Na0.74Ca0.22K0.04Al1.22Si2.78O8 (oligoclase) was studied experimentally, and its unit cell equals a = 8.169 Å, b = 12.836 Å, c = 7.134 Å.
TeF6 (cubic) was studied experimentally, and its unit cell equals a = 6.33 Å.